By experiment, one obtains for CoSO4(H2O)7 (monoclinic, 298 K) an elastic constant C25 of -1.8 GPa.
Measurements on KAlSi3O8 (microcline, treated as monoclinic, 298 K) yield an elastic constant C25 of -12 GPa.
By experiment, one obtains for Li2SO4(H2O) (293 K) an elastic constant C25 of 5.71 GPa.